| Compound | Band gap (eV) |
|---|---|
| LaNi₁₂B₆ | 0 |
| lanthanum manganite (LaMnO₃) | 1.1 |